Fe2Mn2O7 (monoclinic) | experimental | Curie-Weiss temperature 62 K
TlMnF4(H2O) (powder, high-temperature Curie-Weiss fit) | experimental | Curie-Weiss temperature -40 K
TmCuAl (Fe2P type) | experimental | Curie-Weiss temperature -8 K
RbNb6Cl12O2 (Curie-Weiss fit above 50 K, moment on Nb6 cluster, traces of Nb impurity) | experimental | Curie-Weiss temperature -25 K
UGaNi (polycrystal, modified Curie-Weiss fit) | experimental | Curie-Weiss temperature 28 K
Sr8Mn2FeN8 (Sr8[MnN3]2[FeN2], isotypic with monoclinic Sr8[FeN3]2[FeN2]) | experimental | Curie-Weiss temperature -72 K
CuSO4(H2O)5 (approximate) | experimental | Curie-Weiss temperature -0.6 K
HoB4 | experimental | Curie-Weiss temperature -21 K
PuRh3 (Pm-3m, polycrystal, AuCu3 type, Curie-Weiss fit with temperature-independent term) | experimental | Curie-Weiss temperature -63 K
Nd (polycrystalline average) | experimental | Curie-Weiss temperature 4.3 K
GdMn2 | experimental | Curie-Weiss temperature 45 K
Cr3Se4 (powder, monoclinic, NiAs-derived) | experimental | Curie-Weiss temperature -3 K